Measured properties

[measured] Y0.9Ca0.1Ba2Cu4O8 (polycrystal, 1-2-4, onset; zero resistance at 87.4 K): superconducting temperature = 90.9 K
[measured] V0.5Ti0.5 (polycrystal, bcc, as-cast, arc-melted): superconducting temperature = 7.8 K
[measured] Y3Os4Ge13 (Pr3Rh4Sn13 type, cP40): superconducting temperature = 3.9 K
[measured] NbN (Fm-3m, B1): superconducting temperature = 15.6 K
[measured] Mo6S6Br2 (Chevrel phase, rhombohedral): superconducting temperature = 13.8 K
[measured] Cu40Zr60 (amorphous): superconducting temperature = 1.69 K
[measured] Bi2Sr2Ca2Cu3O10 (2223, ideal formula): superconducting temperature = 110 K
[measured] Nb0.75Hf0.25 (Im-3m, polycrystal, bcc, cold-worked): superconducting temperature = 9.6 K
[measured] (Nb0.67V0.33)3Au (Pm-3n, Cr3Si type): superconducting temperature = 2.9 K
[measured] V3Ga (Pm-3n, A15, annealed 3 weeks at 610 C, slow cooled): superconducting temperature = 15.3 K
[measured] C (Fd-3m, diamond, heavily boron-doped, about 2.8% B, bulk, approximate value): superconducting temperature = 4 K
[measured] Bi2Sr2CuO6 (Bi2201): superconducting temperature = 10 K
[measured] BiPd2: superconducting temperature = 4 K
[measured] LaFeAsO0.7 (oxygen-deficient): superconducting temperature = 28 K
[measured] B4HoIr4 (B4CeCo4 type (tP18)): superconducting temperature = 2 K
[measured] TiCo: superconducting temperature = 0.71 K
[measured] Pd2HfAl (polycrystal, Heusler, resistive midpoint): superconducting temperature = 3.8 K
[measured] ZrV2 (Fd-3m, C15 Laves, approximate): superconducting temperature = 9 K
[measured] Ti0.975Ta0.025 (polycrystal, α, annealed at 650 C): superconducting temperature = 1.3 K
[measured] Bi2Sr2Ca2Cu3O10 (Bi2223, approximate maximum Tc of the compound): superconducting temperature = 110 K
[measured] Nb3Ge (Pm-3n, A15): superconducting temperature = 23.6 K
[measured] UBe13: superconducting temperature = 0.9 K
[measured] YBa2Cu3O6.96 (powder): superconducting temperature = 87 K
[measured] Nb0.70Zr0.17Ti0.13N0.91C0.037 (Fm-3m, B1 (NaCl), onset; metal ratio nominal, N and C contents analysed): superconducting temperature = 15.7 K